Values from experiment

composition & method & microindentation hardness [GPa] \\
\hline
HfSi2 & experiment & 9.3 \\
Ni2B (298 K) & experiment & 14 \\